Researchers measured Y3Fe4.52Sc0.48O12 (garnet, along [100], 300 K) and found that its saturation magnetostriction is -0.91 10⁻⁶. Researchers measured Fe72Ru6Si6B16 (amorphous, melt-quenched ribbon, 298 K) and found that its saturation magnetostriction is 25.2 10⁻⁶.